Experimental results

- Ca3SiO5 (298 K): standard entropy (experimental) 40 cal/(mol K)